Values from experiment

- B (filament): linear thermal expansion coefficient (measured) 6.3 10⁻⁶/K
- Fe2TiO5 (orthorhombic, along c, 293 to 1293 K): linear thermal expansion coefficient (measured) 16.3 10⁻⁶/K
- Cu0.676Zn0.324 (well-annealed, provisional values, 293 K): linear thermal expansion coefficient (measured) 17.5 10⁻⁶/K
- MgSiO3 (298 to 1273 K): linear thermal expansion coefficient (measured) 10.8 10⁻⁶/K